Nd0.5Sr0.5MnO3 (long bond, charge-ordered state, for Mn-O, along [110], 10 K) was studied experimentally, and its bond length equals 2.021 Å.

As measured, KCrS2 (shortest Cr-Cr distance, not a Cr-S bond, for Cr-Cr) is found to have a bond length of 3.62 Å.